Measured properties

compound	refractive index (measured)
ZnTe (F-43m, at 1400 nm, zincblende, 300 K)	2.74
Zn3(PO4)2(H2O)4 (hopeite)	1.582